Values from experiment

By experiment, one obtains for Sc2C (rhombohedral) a unit cell of a = 3.34 Å, c = 16.35 Å.

By experiment, one obtains for VCsHP3O10 a unit cell of a = 12.09 Å, b = 8.78 Å, c = 8.94 Å.

Measurements on Al (from fit to lattice spacing against temperature, 273 K) yield a unit cell of a = 4.05 Å.

Measurements on CaHPO4 (monetite, room-temperature triclinic form, 298 K) yield a unit cell of a = 6.91 Å, b = 6.63 Å, c = 7 Å.

Measurements on LaBa2Cu3O7 (average of several reports) yield a unit cell of a = 3.94 Å, b = 3.95 Å.

By experiment, one obtains for MnSe2 (Pa-3, pyrite, 795 K) a unit cell of a = 6.49 Å.

By experiment, one obtains for Cr2O3 (R-3c, eskolaite, α-Al2O3 type, 299 K) a unit cell of a = 4.95 Å, c = 13.58 Å.

Measurements on CeP (Fm-3m, B1) yield a unit cell of a = 5.91 Å.

By experiment, one obtains for TiCo3 (cubic) a unit cell of a = 3.61 Å.

Measurements on CdTlTe2 (trigonal (α)) yield a unit cell of a = 3.89 Å, c = 7.22 Å.

Measurements on Cd3Mg (hP8) yield a unit cell of a = 6.23 Å.

Measurements on TmNi0.37Ga1.63 (P63/mmc, CaIn2 type) yield a unit cell of a = 4.33 Å, c = 7.06 Å.